Measured properties

Researchers measured Ni (Fm-3m, fcc) and found that its heat of fusion is 17 kJ/mol.
Researchers measured Ar (solid) and found that its heat of fusion is 1.2 kJ/mol.
Researchers measured MgF2 and found that its heat of fusion is 58 kJ/mol.
Researchers measured KO2 and found that its heat of fusion is 21 kJ/mol.
Researchers measured NH3 (solid) and found that its heat of fusion is 5.7 kJ/mol.
When K2Cr2O7 is measured, the heat of fusion is 37 kJ/mol.
Researchers measured Cd and found that its heat of fusion is 6.2 kJ/mol.
Researchers measured HCl (cubic) and found that its heat of fusion is 2 kJ/mol.